Experimental results

composition	formation enthalpy (measured) [kcal/mol]
Na2PtCl6(H2O)2 (298 K)	-418.5
BaH2 (298 K)	-41
RbCl (293 K)	-105
Ba(H2PO4)2 (298 K)	-749.6
Th(SO4)2 (298 K)	-602
ErCl3 (monoclinic, 298 K)	-229.1
FeP2 (298 K)	-52.8
Ag2O	-7
Mg(ClO4)2 (298 K)	-135.97
SnO	-70
As2O3 (298 K)	-157
PH4Cl (relative to white phosphorus)	-34.7
CrBr2 (monoclinic, 298 K)	-72.2
ZnI2 (298 K)	-50
Sb2O4 (298 K)	-213
Cr4Al9 (298 K)	-32.4